Measured properties

[measured] La2Co7: saturation moment per atom = 0.73 μB
[measured] Co2ZrAl (at 4.2 or 5 K): saturation moment per atom = 0.15 μB
[measured] Fe3O4 (Fd-3m, magnetite, inverse spinel, low temperature): saturation moment per atom = 0.59 μB
[measured] Co (crystalline metal): saturation moment per atom = 1.7 μB
[measured] Fe0.606Mn0.139Al0.255 (Fm-3m, DO3, ordered alloy): saturation moment per atom = 0.28 μB
[measured] CeCuSi (P6/mmm, AlB2 type): saturation moment per atom = 0.42 μB
[measured] MnFe2O4 (extrapolated to 0 K, 0 K): saturation moment per atom = 0.71 μB
[measured] CuCr2Se3.6Br0.4 (at 10 kOe, 4 K): saturation moment per atom = 0.71 μB
[measured] Y3Al0.333Fe4.667O12 (garnet): saturation moment per atom = 0.17 μB
[measured] HoTiFe11 (4.2 K): saturation moment per atom = 0.71 μB
[measured] Co (P63/mmc, hcp α, low-temperature saturation, field along [100] in basal plane, along [100]): saturation moment per atom = 1.7 μB
[measured] Co (extrapolated to 0 K and infinite field, 0 K): saturation moment per atom = 1.7 μB
[measured] GdCo3B2: saturation moment per atom = 1.1 μB
[measured] Co0.07Ti0.93O2 (I41/amd, film, anatase, film on LaAlO3, moment per Co, 298 K): saturation moment per atom = 0.0075 μB
[measured] Fe3O4: saturation moment per atom = 0.57 μB
[measured] Tb (extrapolated to infinite field and 0 K, along b, 0 K): saturation moment per atom = 9.3 μB
[measured] BaFe18O27 (P63/mmc, W, 0 K): saturation moment per atom = 0.61 μB
[measured] Ti3Co20B6 (at 1.8 T, 4.2 K): saturation moment per atom = 0.47 μB
[measured] BaFe12O19 (M-type hexaferrite): saturation moment per atom = 0.62 μB
[measured] Fe3O4 (spinel (magnetite), high-quality films and crystals, 120 K): saturation moment per atom = 0.57 μB
[measured] Fe0.681Mn0.070Al0.249 (Fm-3m, DO3, ordered alloy): saturation moment per atom = 0.77 μB
[measured] Zn0.94Fe0.05Cu0.01O (film, dilute magnetic oxide film, printed per 3d dopant ion): saturation moment per atom = 0.022 μB
[measured] Ni2MnSn (Fm-3m, L2_1): saturation moment per atom = 1 μB
[measured] Tb3Fe27Cr2 (300 K): saturation moment per atom = 0.69 μB
[measured] Mn2TiO4 (Fd-3m, inverse spinel, 0 K): saturation moment per atom = 0.071 μB
[measured] SmFe10Si2 (I4/mmm, ThMn12 type, 293 K): saturation moment per atom = 1.2 μB
[measured] Sr2IrO4 (weak ferromagnetic moment from spin canting, approximate): saturation moment per atom = 0.02 μB
[measured] MnCr2S3.5Se0.5 (Fd-3m, spinel, extrapolated to zero field, 1.5 K): saturation moment per atom = 0.46 μB
[measured] ErTiO3 (along c, 4.2 K): saturation moment per atom = 1.4 μB
[measured] Fe2C (epsilon carbide, hcp, 0 K): saturation moment per atom = 1.1 μB
[measured] Co2MnSi (film, L21, approximate (almost 5), epitaxial film annealed at 500 °C): saturation moment per atom = 1.2 μB
[measured] FeRh (Pm-3m, polycrystal, CsCl-type, 52.0 at.% Rh; high-temperature ferromagnetic phase, extrapolated to 0 K): saturation moment per atom = 1.9 μB